Experimental results

P (black phosphorus, direct, bulk, approximate) by measurement -> band gap 0.33 eV